Laboratory data

Researchers measured CoFe2O4 (Fd-3m, polycrystal, inverse spinel, 298 K) and found that its saturation magnetostriction is -110 10⁻⁶. When CrO2 (powder, tetragonal, typical recording particles) is measured, the saturation magnetostriction is 1 10⁻⁶. Researchers measured Fe (bcc, saturation, along [100], 298 K) and found that its saturation magnetostriction is 24.1 10⁻⁶. Researchers measured Co0.599Ni0.401 (polycrystal, 40 wt% Ni) and found that its saturation magnetostriction is -6 10⁻⁶. Researchers measured Fe85B10Zr5 (amorphous) and found that its saturation magnetostriction is 18 10⁻⁶. When Fe3Ga (Fm-3m, D03, 24-25 at% Ga, at 4 kOe, along [100]) is measured, the saturation magnetostriction is 50 10⁻⁶. When MnFe2O4 (along [100]) is measured, the saturation magnetostriction is -31 10⁻⁶. When Gd3Fe5O12 (along [111], 298 K) is measured, the saturation magnetostriction is -3.1 10⁻⁶.